OsAsS
Band gap: 1.3 eV

GaAs0.25Sb0.75
Band gap: 0.68 eV